Values from experiment

When Mg3Si2O5(OH)4 (antigorite, natural serpentinite sample, orthorhombic six-layer cell) is measured, the unit cell is c = 42.91 Å.
Researchers measured LuRh3B2 (ErIr3B2 type) and found that its unit cell is a = 5.353 Å, b = 9.276 Å, c = 3.089 Å.
Researchers measured Ti3SnC2 (312 MAX phase) and found that its unit cell is a = 3.14 Å, c = 18.65 Å.
Researchers measured KZr2(PO4)3 (R-3c, kosnarite) and found that its unit cell is a = 8.687 Å, c = 23.877 Å.
When Al2O3 (ε) is measured, the unit cell is a = 7.849 Å, c = 16.183 Å.
Researchers measured Pb0.98K0.02Te0.70Se0.25S0.05 and found that its unit cell is a = 6.353 Å.
Researchers measured BaUO3 (perovskite type, pseudocubic cell) and found that its unit cell is a = 4.387 Å.
Researchers measured Pd2Si (hexagonal, large cell with 96 formula units) and found that its unit cell is a = 13.055 Å, c = 27.49 Å.
When Be11Fe (hexagonal) is measured, the unit cell is a = 4.14 Å, c = 10.73 Å.
Researchers measured Ca3Co4O9 (film, rock-salt-type Ca2CoO3 sublattice of misfit-layered crystal) and found that its unit cell is b = 4.55 Å.
Researchers measured Sr3Pr6(SiO4)6 (P63/m, apatite) and found that its unit cell is a = 9.611 Å, c = 7.144 Å.
When LaSi2 (I41/amd, ThSi2 type) is measured, the unit cell is a = 4.28 Å.
When Mg5Gd (cF440) is measured, the unit cell is a = 22.34 Å.
When NiGa4 (D8f, approximate composition) is measured, the unit cell is a = 8.41 Å.
Researchers measured ZrGe2 (C49) and found that its unit cell is a = 3.81 Å, b = 15.04 Å, c = 3.77 Å.
Researchers measured YbMnB4 (298 K) and found that its unit cell is a = 5.865 Å, b = 11.344 Å, c = 3.385 Å.
When SiC (F-43m, β (3C), hexagonal setting of cubic cell) is measured, the unit cell is a = 3.073 Å, c = 7.57 Å.
Researchers measured Li2Mo6Se6 (P63/m) and found that its unit cell is a = 8.513 Å, c = 4.48 Å.
When Ho20Ru4I28 (P-43m, 293 K) is measured, the unit cell is a = 12.211 Å.
When KLuP2O7 (NaFeP2O7 (I) type) is measured, the unit cell is a = 7.545 Å, b = 10.776 Å, c = 8.537 Å.
When Na2SO3 (P-3, G3_2) is measured, the unit cell is a = 5.44 Å, c = 6.13 Å.
When PtSb2 (Pa-3, cubic) is measured, the unit cell is a = 6.43 Å.
Researchers measured ErAlO3 (P63/mmc, (1,0)-type) and found that its unit cell is a = 3.66 Å, c = 10.5 Å.
Researchers measured Cs2LiGaF6 (P-3m1) and found that its unit cell is a = 6.249 Å, c = 5.086 Å.
Researchers measured CaCO3 (aragonite) and found that its unit cell is a = 4.96 Å, b = 7.97 Å, c = 5.74 Å.
When NdSeF (P4/nmm, PbFCl type) is measured, the unit cell is a = 4.02 Å.
Researchers measured PbZr0.6Ti0.4O3 (R3m, powder, rhombohedral perovskite, hexagonal axes, 295 K) and found that its unit cell is a = 5.755 Å, c = 14.214 Å.
When HgBa2CaCu2O6 (tetragonal, unspecified oxygen excess) is measured, the unit cell is a = 3.856 Å.
Researchers measured CdIn2Te4 (I-4) and found that its unit cell is a = 6.2 Å.
When Ti3S (tetragonal) is measured, the unit cell is a = 9.978 Å, c = 4.9 Å.
When Pd3B2 (hexagonal) is measured, the unit cell is a = 6.48 Å, c = 3.42 Å.
Researchers measured Cu(IO3)(OH) (salesite) and found that its unit cell is a = 4.79 Å, b = 10.79 Å, c = 6.71 Å.